Laboratory data

According to lab measurements, FeSe (11 type) has a superconducting temperature of 8 K.